Measured properties

## NaAlSi2O6(H2O) (I41/acd, analcime, tetragonal I41/acd)
Lab-measured results
unit cell: a = 13.72 Å, c = 13.69 Å

## Ca5Si6O17(H2O)5 (clinotobermorite 11 A, monoclinic subcell, A2/m setting)
Lab-measured results
unit cell: a = 5.638 Å, b = 3.671 Å, c = 22.642 Å

## Sn2S6(N2H5)4 (orthorhombic)
Lab-measured results
unit cell: a = 8.522 Å, b = 13.699 Å, c = 14.41 Å

## Ge3As2Te6 (trigonal)
Lab-measured results
unit cell: a = 4.102 Å, c = 61.59 Å

## Cu9NiSn3 (F-43m, Cu41Sn11 type)
Lab-measured results
unit cell: a = 18.011 Å

## SiO2 (α-tridymite (monoclinic))
Lab-measured results
unit cell: a = 10.04 Å, b = 17.28 Å, c = 8.2 Å

## CsBa2SnS4Cl (α, monoclinic)
Lab-measured results
unit cell: a = 9.924 Å

## Fe9BP2 (I-4, Ni3P type)
Lab-measured results
unit cell: a = 8.98 Å, c = 4.427 Å

## Ti5Si3 (P63/mcm, Mn5Si3 type)
Lab-measured results
unit cell: c = 5.114 Å

## Na0.67TaSe2 (powder, ζ, alkali content x approximately 2/3)
Lab-measured results
unit cell: a = 3.458 Å, c = 15.403 Å

## CaCO3 (R-3c, calcite)
Lab-measured results
unit cell: a = 4.99 Å, c = 17.04 Å

## Cu2CdGeS4 (orthorhombic)
Lab-measured results
unit cell: b = 6.558 Å

## Bi2O3 (ceramic, β, tetragonal, phase in ZnO varistor, containing dissolved Zn and Sb)
Lab-measured results
unit cell: a = 10.93 Å, c = 5.62 Å

## NbBr5 (orthorhombic)
Lab-measured results
unit cell: b = 12.98 Å

## La2S3 (γ)
Lab-measured results
unit cell: a = 8.723 Å

## NaHg2 (P6/mmm, C32)
Lab-measured results
unit cell: a = 5.029 Å, c = 3.23 Å

## NbSe2
Lab-measured results
unit cell: a = 3.44 Å

## Nd0.67Ba0.33Mn0.98Fe0.02O3 (powder, orthorhombic perovskite)
Lab-measured results
unit cell: a = 5.492 Å, b = 7.76 Å, c = 5.52 Å

## FeSiO3 (orthoferrosilite, synthetic end-member)
Lab-measured results
unit cell: a = 18.431 Å, b = 9.08 Å, c = 5.238 Å

## MgP4O11 (orthorhombic Pmc21 polymorph)
Lab-measured results
unit cell: a = 9.67 Å, b = 35.4 Å, c = 14.521 Å

## Lu (P63/mmc, powder, hcp, 293 K)
Lab-measured results
unit cell: c = 5.558 Å

## Ge4Sb2Se7 (cubic)
Lab-measured results
unit cell: a = 5.655 Å

## Cu3LuS3 (P-3, trigonal)
Lab-measured results
unit cell: a = 3.87 Å, c = 6.27 Å

## Tl8.50Sn1.50Te6 (powder, tetragonal, 298 K)
Lab-measured results
unit cell: a = 8.825 Å, c = 13 Å

## Bi2Sr1.5Ca1.5Cu2O8.22 (orthorhombic)
Lab-measured results
unit cell: c = 30.618 Å

## Ba1.89Eu0.11Si5N8
Lab-measured results
unit cell: a = 5.774 Å, b = 6.947 Å, c = 9.377 Å

## NiTe (P63/mmc, NiAs type)
Lab-measured results
unit cell: a = 3.97 Å, c = 5.36 Å

## LaCl3(H2O)7 (pseudomonoclinic A-centred cell, Z=4, 298 K)
Lab-measured results
unit cell: a = 9.32 Å

## Rh23Ga7.75Ge23.25 (defect silicide type)
Lab-measured results
unit cell: a = 5.62 Å

## Mg1.11Si1.6O6H3.2 (P-31m, phase D)
Lab-measured results
unit cell: a = 4.775 Å, c = 4.339 Å

## KH2PO4 (I-42d, tetragonal, face-centred cell F-4d2, 8 formula units, 295 K)
Lab-measured results
unit cell: a = 10.534 Å

## HfC (fcc, pyrolytic deposit)
Lab-measured results
unit cell: a = 4.63 Å